Experimental results

| formula | unit cell, measured |
|---|---|
| Ni0.591P0.007Sn0.402 (P63/mmc, Ni3Sn2 HT, InNi2 type, composition from microprobe) | a = 4.058 Å, c = 5.147 Å |
| Sn2.5Pb0.5Bi2Se6 (orthorhombic) | a = 21.399 Å, b = 4.19 Å, c = 13.797 Å |
| Be(PO3)2 (polymorph III, orthorhombic, 392 K) | a = 9.968 Å, b = 10.08 Å, c = 8.692 Å |
| AlO(OH) (boehmite, 299 K) | a = 2.868 Å, b = 12.227 Å, c = 3.7 Å |
| EuPO4 (monoclinic) | a = 6.639 Å, c = 6.318 Å |
| CuGaSiSe4 (tetragonal, halved c-axis cell) | c = 5.38 Å |
| Fe3Si4O10(OH)2 (minnesotaite, monoclinic) | b = 9.42 Å |
| ZrH1.93 (ε, face-centred tetragonal cell, in two-phase Zr-Y hydride, 298 K) | a = 4.979 Å |
| Na8Al6Si6O24(SO4)(H2O) (nosean) | a = 9.1 Å |
| CdGd2Te4 (I-43d, Th3P4 type) | a = 9.48 Å |
| Pd2Si (P-62m, Fe2P type (C22), Pd-rich limit) | a = 6.496 Å |
| Sr2GeS4 (monoclinic) | a = 8.231 Å, b = 6.729 Å, c = 6.672 Å |
| YbB66 (Fm-3c, YB66 type, boron-rich sample) | a = 23.422 Å |
| ZnSe (cubic) | a = 5.669 Å |
| Nb5Se4 (I4/m, Ti5Te4 type) | a = 9.868 Å, c = 3.447 Å |
| NaTmS2 (R-3m, α-NaFeO2 type) | a = 3.915 Å, c = 19.88 Å |
| AlY3C (Pm-3m, cubic antiperovskite) | a = 4.878 Å |
| CdTe (P63mc, wurtzite) | a = 4.572 Å |
| Ir3Si (I4/mcm, U3Si type) | a = 5.222 Å, c = 7.954 Å |
| La3Pb0.1Ga1.6Se7 (hexagonal) | a = 10.559 Å, c = 6.387 Å |
| Ca(Sr0.5W0.5)O3 (Fm-3m, (NH4)3FeF6 type) | a = 8.1 Å |
| IrBiTe (pyrite type, 298 K) | a = 6.5 Å |
| Tl2Ba2CuO6 (I4/mmm, tetragonal Tl-2201, annealed in N2, quenched from 873 K, Tc 85 K, slightly oxygen deficient) | a = 3.857 Å, c = 23.229 Å |
| ThS2 (PbCl2 type) | a = 4.26 Å, b = 7.25 Å, c = 8.6 Å |
| Ca2ZnSi2O7 (hardystonite, melilite type) | a = 7.87 Å, c = 5.01 Å |
| Li3Na3P6O18(H2O)12 (R-3c) | a = 10.474 Å, c = 41.68 Å |
| Na2Al2Si3O10(H2O)2 (natrolite) | a = 18.35 Å, b = 18.7 Å, c = 6.61 Å |
| MgSi2H2O6 (P-31m, phase D) | a = 4.745 Å, c = 4.345 Å |
| W2C (hexagonal close-packed, L'3) | a = 2.98 Å, c = 4.71 Å |
| GaN (P63mc, 3e+19 carriers per cm³, wurtzite, n-type, O-doped bulk crystal, along a, 298 K) | a = 3.188 Å |
| Zn(OH)2 (ashoverite) | a = 6.83 Å, c = 33.35 Å |
| Ra (Im-3m, bcc, 298 K) | a = 5.148 Å |